Measured properties

Task: give the experimental result for Ca10(SiO4)3(SO4)3(OH)2 (hydroxylellestadite, hexagonal).
Answer: unit cell a = 9.54 Å

Task: give the experimental result for Cr2Nb (Fd-3m, MgCu2 type).
Answer: unit cell a = 6.99 Å

Q: What unit cell has been measured for Rb1.26Cs0.74MnF4 (tetragonal, Rb2MnF4 type, solid solution limit, quenched from 650 C)?
A: a = 4.28 Å, c = 14.24 Å.

Q: What unit cell has been measured for EuSi?
A: a = 4.72 Å, c = 3.99 Å.

Q: What unit cell has been measured for TbCoGa (TiNiSi type)?
A: a = 7.071 Å, b = 4.422 Å, c = 6.946 Å.

Task: give the experimental result for PbZrO3 (orthorhombic perovskite, 298 K).
Answer: unit cell a = 5.88 Å, b = 11.75 Å, c = 8.21 Å

Q: What unit cell has been measured for OsAs2 (loellingite)?
A: a = 5.413 Å.

Task: give the experimental result for ZrSe1.85 (powder).
Answer: unit cell a = 3.765 Å, c = 6.157 Å